CaSiO3 (P-1, at 589 nm, wollastonite, greatest principal value) by measurement -> refractive index 1.634
Ni3(AsO4)2(H2O)8 (C2/m, at 589 nm, annabergite, middle principal value) by measurement -> refractive index 1.658